Measured properties

## CdSe (wurtzite, direct, 300 K)
Lab-measured results
band gap: 1.75 eV

## PbSe (film, liquid-helium temperature, from magneto-optical band parameters)
Lab-measured results
band gap: 0.15 eV

## Ca12Al14O33 (C12A7)
Lab-measured results
band gap: 7.0 eV

## InP (zincblende, direct, 300 K)
Lab-measured results
band gap: 1.35 eV

## Sb2Se3 (orthorhombic, approximate)
Lab-measured results
band gap: 1.1 eV

## Fe2O3 (approximate)
Lab-measured results
band gap: 2.2 eV

## ZrO2 (film, as-deposited ALD film on (100) Si, photoconductivity threshold, 298 K)
Lab-measured results
band gap: 5.5 eV

## LiInS2 (direct)
Lab-measured results
band gap: 3.57 eV

## Cu2O (4 K)
Lab-measured results
band gap: 2.17 eV

## Ca2Si (film, thin layer on Mg2Si template on Si(111), temperature-dependent Hall)
Lab-measured results
band gap: 1.02 eV

## Cu2O (low temperature, from exciton series, optical absorption)
Lab-measured results
band gap: 2.1 eV

## AlAs (F-43m, zincblende, indirect, X minimum, 300 K)
Lab-measured results
band gap: 2.17 eV

## Mg2Sn (from conductivity slope or optical absorption edge, not stated which, 298 K)
Lab-measured results
band gap: 0.3 eV

## TlInGeSe4 (monoclinic)
Lab-measured results
band gap: 1.93 eV

## GaP (F-43m, zincblende, indirect, Gamma-X)
Lab-measured results
band gap: 2.26 eV

## Si (from conductivity slope or optical absorption edge, not stated which, 298 K)
Lab-measured results
band gap: 1.1 eV